{"formula": "AmO (Fm-3m, NaCl type, 298 K)", "source": "lab-measured", "unit cell": "a = 5.05 Å"}
{"formula": "Bi2O3 (δ, fcc, 1047 K)", "source": "lab-measured", "unit cell": "a = 5.66 Å"}
{"formula": "RbCl (calculated from density assuming 4 formula units per cubic cell, Avogadro number 6.2e23)", "source": "lab-measured", "unit cell": "a = 6.57 Å"}
{"formula": "Cu6SnWS8 (kiddcreekite)", "source": "lab-measured", "unit cell": "a = 10.856 Å"}
{"formula": "CdSe (P63mc, wurtzite)", "source": "lab-measured", "unit cell": "a = 4.298 Å, c = 6.989 Å"}
{"formula": "NiIn (P6/mmm, ε, B35, phase stable below 840 C)", "source": "lab-measured", "unit cell": "a = 5.2 Å, c = 4.34 Å"}
{"formula": "AgAl11O17 (beta alumina, ideal formula; beta alumina normally has excess cation)", "source": "lab-measured", "unit cell": "a = 5.594 Å, c = 22.49 Å"}
{"formula": "K2S3", "source": "lab-measured", "unit cell": "a = 7.309 Å, b = 9.914 Å, c = 7.473 Å"}
{"formula": "Mo3Ge (Pm-3n, cubic)", "source": "lab-measured", "unit cell": "a = 4.93 Å"}
{"formula": "Al12Mn (Im-3, 1/0 cubic approximant)", "source": "lab-measured", "unit cell": "a = 7.5 Å"}
{"formula": "Al6Si2O13 (mullite, stoichiometric 3Al2O3·2SiO2 composition)", "source": "lab-measured", "unit cell": "a = 7.54 Å, b = 7.68 Å, c = 2.885 Å"}
{"formula": "BaCe(CO3)2F (huanghoite, natural mineral, Ce about half of the rare earths)", "source": "lab-measured", "unit cell": "a = 5.07 Å, c = 38.6 Å"}
{"formula": "N2 (hcp, 40 K)", "source": "lab-measured", "unit cell": "a = 4.04 Å, c = 6.6 Å"}
{"formula": "TiCr2 (P63/mmc, MgNi2 type (C36))", "source": "lab-measured", "unit cell": "a = 4.932 Å, c = 16.01 Å"}
{"formula": "TiAu4 (I4/m, NiMo4 type)", "source": "lab-measured", "unit cell": "c = 4.043 Å"}
{"formula": "NH4Br (solid, 293 K)", "source": "lab-measured", "unit cell": "a = 4.059 Å"}
{"formula": "ZrC (Fm-3m, NaCl type)", "source": "lab-measured", "unit cell": "a = 4.688 Å"}
{"formula": "PbTe (Fm-3m, film, rock-salt, laser autoepitaxy on PbTe)", "source": "lab-measured", "unit cell": "a = 6.461 Å"}
{"formula": "VN (Fm-3m, NaCl type)", "source": "lab-measured", "unit cell": "a = 4.128 Å"}
{"formula": "SiC (15R)", "source": "lab-measured", "unit cell": "a = 3.073 Å, c = 37.7 Å"}
{"formula": "AlB12 (P43212, α)", "source": "lab-measured", "unit cell": "c = 14.283 Å"}
{"formula": "Ca8La2(PO4)6O2 (apatite)", "source": "lab-measured", "unit cell": "a = 9.446 Å, c = 6.922 Å"}
{"formula": "Ag7As0.86Sb0.14S6 (billingsleyite, orthorhombic cell, natural mineral)", "source": "lab-measured", "unit cell": "c = 10.48 Å"}
{"formula": "Sn (I41/amd, polycrystal, tetragonal)", "source": "lab-measured", "unit cell": "a = 5.837 Å, c = 3.184 Å"}